Reported measurements

CaTiO3 (perovskite) by measurement -> melting point 1960 °C
Sb by measurement -> melting point 629.5 °C